Experimental results

Experiments find that Co(H2O)6SnCl6 (J6_1 type) has a unit cell of a = 10.62 Å, c = 10.91 Å.
Experiments find that Na6MnTi4(Si2O6)4O4(H2O)4 (manganokukisvumite) has a unit cell of a = 29.05 Å, b = 8.61 Å, c = 5.22 Å.
Experiment gives MoGe1.7 (I4122, tetragonal) a unit cell of a = 5.994 Å, c = 43.995 Å.
Experiments find that SmCo4B (P6/mmm, CeCo4B type, 298 K) has a unit cell of a = 5.084 Å.
Experiments find that Rb3GaP2 (orthorhombic) has a unit cell of a = 14.634 Å, b = 24.893 Å, c = 9.163 Å.
Experiment gives PtAs2 (cubic) a unit cell of a = 5.967 Å.
Experiment gives ScI3 (R-3, BiI3 type) a unit cell of a = 7.149 Å, c = 20.401 Å.
Experiment gives Nb4N3 (tetragonal) a unit cell of a = 4.382 Å, c = 4.316 Å.